{"formula": "Ba0.075Sr0.025Yb0.1Co4Sb12 (Im-3, polycrystal, filled skutterudite, 99.4% dense, ball milled and hot pressed, 298 K)", "source": "lab-measured", "Vickers hardness [kgf/mm²]": 562}
{"formula": "HfN (fcc, HV0.05)", "source": "lab-measured", "Vickers hardness [kgf/mm²]": 1850}
{"formula": "Pt0.9335Fe0.0665 (polycrystal, solution treated and water quenched)", "source": "lab-measured", "Vickers hardness [kgf/mm²]": 114}
{"formula": "SiC (ceramic, hot-pressed, 0.5 kg load)", "source": "lab-measured", "Vickers hardness [kgf/mm²]": 2960}
{"formula": "HfO2 (monoclinic, diamond pyramid, 2 kg load)", "source": "lab-measured", "Vickers hardness [kgf/mm²]": 1050}
{"formula": "Ta2Be17", "source": "lab-measured", "Vickers hardness [kgf/mm²]": 1120}
{"formula": "Al5Nb24Ti40V5Zr26 (bcc)", "source": "lab-measured", "Vickers hardness [kgf/mm²]": 352}
{"formula": "NbTaTiV (polycrystal, as-cast, 298 K)", "source": "lab-measured", "Vickers hardness [kgf/mm²]": 311}
{"formula": "Pd (Fm-3m, fcc, annealed, 298 K)", "source": "lab-measured", "Vickers hardness [kgf/mm²]": 42}
{"formula": "Nb0.2Ta0.8 (polycrystal, HV 10, sintered, rolled to 2.6 mm, annealed 1160 °C 30 min)", "source": "lab-measured", "Vickers hardness [kgf/mm²]": 114}
{"formula": "Os (annealed)", "source": "lab-measured", "Vickers hardness [kgf/mm²]": 800}
{"formula": "B4C", "source": "lab-measured", "Vickers hardness [kgf/mm²]": 3920}
{"formula": "ZrO2", "source": "lab-measured", "Vickers hardness [kgf/mm²]": 1410}
{"formula": "CdGeP2 (chalcopyrite, microhardness, load 0.2-0.5 N)", "source": "lab-measured", "Vickers hardness [kgf/mm²]": 680}
{"formula": "Au (film, electrodeposited pure gold, microhardness, approximate)", "source": "lab-measured", "Vickers hardness [kgf/mm²]": 70}
{"formula": "ZrO2 (ceramic, hot isostatically pressed)", "source": "lab-measured", "Vickers hardness [kgf/mm²]": 1300}
{"formula": "Ni3B (load 0.05 kgf, 1064 K)", "source": "lab-measured", "Vickers hardness [kgf/mm²]": 306}
{"formula": "Ti (99.9% pure, iodide-process)", "source": "lab-measured", "Vickers hardness [kgf/mm²]": 60}
{"formula": "Mn0.6Fe0.4S (Fm-3m, alabandite, approximate value)", "source": "lab-measured", "Vickers hardness [kgf/mm²]": 250}
{"formula": "W0.53NbMoTa (Im-3m, polycrystal, bcc, laser-deposited, as-built, porous sample, 298 K)", "source": "lab-measured", "Vickers hardness [kgf/mm²]": 497.6}
{"formula": "Hf (iodide hafnium with 0.72% Zr)", "source": "lab-measured", "Vickers hardness [kgf/mm²]": 152}
{"formula": "VSi2 (HV 0.10 (100 gf load))", "source": "lab-measured", "Vickers hardness [kgf/mm²]": 1090}
{"formula": "Cu3Al2 (δ)", "source": "lab-measured", "Vickers hardness [kgf/mm²]": 558}
{"formula": "Nb (Im-3m, bcc, commercial purity, approximate)", "source": "lab-measured", "Vickers hardness [kgf/mm²]": 84}